Measured properties

Q: What thermal conductivity has been measured for Zn (P63/mmc, hcp)?
A: 112.2 W/(m K).

Q: What thermal conductivity has been measured for Fe (99.9+ purity, 298 K)?
A: 72 W/(m K).

Task: give the experimental result for Mg2Si0.5Sn0.5 (lattice part, 298 K).
Answer: thermal conductivity 1.9 W/(m K)

Task: give the experimental result for Tl5Te3 (polycrystal, lattice part, hot-pressed, approximate).
Answer: thermal conductivity 1 W/(m K)

Task: give the experimental result for NaCl (298 K).
Answer: thermal conductivity 5 W/(m K)

Task: give the experimental result for Ru (P63/mmc, hcp, 293 K).
Answer: thermal conductivity 105.1 W/(m K)

Task: give the experimental result for HfB2 (P6/mmm, AlB2 type).
Answer: thermal conductivity 104 W/(m K)

Task: give the experimental result for Ag0.48Au0.52 (298 K).
Answer: thermal conductivity 63.6 W/(m K)

Q: What thermal conductivity has been measured for W (1273 K)?
A: 125 W/(m K).

Task: give the experimental result for GaAs (cubic, 300 K).
Answer: thermal conductivity 54 W/(m K)

Task: give the experimental result for BeO (ceramic, 99.5% BeO, dense, 298 K).
Answer: thermal conductivity 230 W/(m K)

Q: What thermal conductivity has been measured for SiC (hexagonal)?
A: 100 W/(m K).

Q: What thermal conductivity has been measured for BeO (300 K)?
A: 272.1 W/(m K).

Q: What thermal conductivity has been measured for MgF2 (polycrystal, hot-pressed)?
A: 14.7 W/(m K).

Task: give the experimental result for ThO2 (600 K).
Answer: thermal conductivity 6.58 W/(m K)

Q: What thermal conductivity has been measured for Al2O3 (ceramic, 99.9% alumina)?
A: 30 W/(m K).

Task: give the experimental result for Cs (200 K).
Answer: thermal conductivity 37 W/(m K)

Q: What thermal conductivity has been measured for S (plastic, 195 K)?
A: 0.181 W/(m K).

Task: give the experimental result for C (film, diamond, boron-doped microcrystalline CVD film, about 1 um thick, grown with 0.5% methane).
Answer: thermal conductivity 300 W/(m K)

Q: What thermal conductivity has been measured for Ba0.87Fe4Sb12 (filled skutterudite, average over 300-800 K, 300 to 800 K)?
A: 3.2 W/(m K).

Task: give the experimental result for Si (1000 K).
Answer: thermal conductivity 31.2 W/(m K)

Task: give the experimental result for PbTe (Fm-3m, rock-salt, lattice part, 298 K).
Answer: thermal conductivity 2.3 W/(m K)

Q: What thermal conductivity has been measured for Si3N4 (ceramic, hot pressed, 1260 K)?
A: 18 W/(m K).

Q: What thermal conductivity has been measured for Ni (film, metallisation layer, typical value)?
A: 60 W/(m K).

Q: What thermal conductivity has been measured for S (rhombic, room temperature or 0-100 C mean)?
A: 0.293 W/(m K).

Task: give the experimental result for Bi (100 K).
Answer: thermal conductivity 22 W/(m K)

Task: give the experimental result for Ta4Si (293 K).
Answer: thermal conductivity 8.95 W/(m K)

Q: What thermal conductivity has been measured for Cu (annealed wire, 293 K)?
A: 385 W/(m K).

Q: What thermal conductivity has been measured for Be2C (Fm-3m, antifluorite, 373 K)?
A: 22.6 W/(m K).

Task: give the experimental result for Fe (Armco iron, 99.92% pure, 773 K).
Answer: thermal conductivity 41.8 W/(m K)

Task: give the experimental result for Ti (commercially pure grades 1-4).
Answer: thermal conductivity 20 W/(m K)

Task: give the experimental result for Zn (hcp, 293 K).
Answer: thermal conductivity 121 W/(m K)